compound, source, Debye temperature [K]
"As (rhombohedral, calorimetric, 298 K)", measured, 275
Ga (α), measured, 333
NbS2, measured, 265
"Al (Bloch-Grüneisen fit, high-temperature value (theta/3 to theta), resistivity)", measured, 395